Measured properties

| composition | electron mass [m_e], measured |
|---|---|
| Kr (solid, from Wannier series of methyl iodide impurity) | 0.5 |
| GaAs (band-edge, 290 K) | 0.064 |
| HgSe (F-43m, polycrystal, 2.2e+18 carriers per cm³, zincblende, 373 K) | 0.044 |
| Cu2O (Γ6+ conduction band) | 0.99 |
| Ga2O3 (β) | 0.3 |
| CdS (bare mass, polaron effect removed, cyclotron mass for B perpendicular to c) | 0.16 |
| Si (density-of-states, all valleys, 300 K) | 1.1 |
| ZnS | 0.27 |
| InSb (F-43m, zincblende) | 0.014 |
| PbSe (band curvature mass, single valley, longitudinal, 298 K) | 0.085 |
| GaAs (polaron) | 0.067 |
| GaAs | 0.069 |
| Si (longitudinal) | 0.92 |
| AgBr (polaron mass, extrapolated to 0 K) | 0.29 |
| AlSb (F-43m, zinc blende, longitudinal) | 1 |
| EuO | 0.42 |
| AlAs (F-43m, zincblende, X minimum) | 0.35 |
| Si (density-of-states, all six valleys combined, 300 K) | 1.1 |
| InSb (approximate, near conduction band minimum) | 0.01 |
| Mg2Sn (Fm-3m, CaF2 type, lowest conduction subband at X) | 1.2 |
| AgCl (conduction band minimum at k=0) | 0.4 |
| PbSe (Fm-3m, NaCl type, mass anisotropy 2, 4 K) | 0.047 |
| SiC (X-point minimum, n-type, photon energy 44.2 meV, longitudinal) | 0.68 |
| SiC (F-43m, 3C, longitudinal, 298 K) | 0.67 |
| InSb (band edge) | 0.014 |
| RbCl (Fm-3m, rock salt, band mass, not polaron mass) | 0.43 |
| Si (conductivity (optical) mass) | 0.26 |
| GaAs (lower Gamma valley, isotropic) | 0.068 |
| Ge (from low-temperature measurements, transverse) | 0.082 |
| PbS (n-type, band edge, L-point ellipsoid, longitudinal, 1.2 to 4.2 K) | 0.1 |
| CuCl (F-43m, zincblende) | 0.5 |
| SiC (3C, longitudinal, 300 K) | 0.68 |